Reported measurements

## SrZnSnS4 (orthorhombic)
Measured results
band gap: 2.83 eV

## SbSI (Pna21, ferroelectric, indirect, light polarised perpendicular to c, indirect absorption edge analysis, in the basal plane, 233 K)
Measured results
band gap: 1.99 eV

## Na0.5Bi0.5MoO4 (scheelite type)
Measured results
band gap: 3.1 eV

## ZnO (n-type)
Measured results
band gap: 3.34 eV